When Mn0.825Cu0.175 (γ (tetragonal, fct), for Mn, 4.2 K) is measured, the ordered moment is 1.3 μB.
Researchers measured PrCo4B (P6/mmm, 6i site, for Co, 2 K) and found that its ordered moment is 0.7 μB.
Researchers measured NdVO3 (distorted perovskite, for V, 4.2 K) and found that its ordered moment is 1.2 μB.
When FeCo (Pm-3m, for Co) is measured, the ordered moment is 1.9 μB.